Laboratory data

Experiments find that InCl3 (298 K) has a standard entropy of 141 J/(mol K).

Experiments find that BaMoO4 has a standard entropy of 138 J/(mol K).

Experiments find that CoCr2O4 (298.15 K) has a standard entropy of 126 J/(mol K).

Experiment gives Ca(ClO4)2 (298.15 K) a standard entropy of 233 J/(mol K).

Experiments find that UO2.33 (298 K) has a standard entropy of 84 J/(mol K).

Experiments find that Li2SO4 (298 K) has a standard entropy of 115 J/(mol K).

Experiment gives PtS2 (298 K) a standard entropy of 75 J/(mol K).

Experiment gives Mn (α, 298 K) a standard entropy of 32 J/(mol K).

Experiment gives ZrCl2 (R3m, trigonal, 298 K) a standard entropy of 110 J/(mol K).

Experiments find that MoSe2 has a standard entropy of 89 J/(mol K).

Experiments find that Tl2Se (298 K) has a standard entropy of 172 J/(mol K).

Experiments find that As2O3 (arsenolite, 298 K) has a standard entropy of 107 J/(mol K).

Experiment gives NaNbO3 (298 K) a standard entropy of 117 J/(mol K).

Experiments find that TiO2 (P42/mnm, rutile, 298.15 K) has a standard entropy of 51 J/(mol K).

Experiments find that Cs (298 K) has a standard entropy of 84 J/(mol K).

Experiment gives BeS (298 K) a standard entropy of 34 J/(mol K).

Experiments find that GeO2 (298 K) has a standard entropy of 55 J/(mol K).

Experiment gives TlBr (Pm-3m, B2, 298.15 K) a standard entropy of 123 J/(mol K).

Experiments find that PbO2 (298 K) has a standard entropy of 72 J/(mol K).

Experiments find that SiI4 (298 K) has a standard entropy of 266 J/(mol K).

Experiment gives SrO (Fm-3m, 298.15 K) a standard entropy of 56 J/(mol K).

Experiment gives KI (298 K) a standard entropy of 106 J/(mol K).

Experiments find that Al2U (298 K) has a standard entropy of 107 J/(mol K).

Experiment gives NiS2 (298 K) a standard entropy of 72 J/(mol K).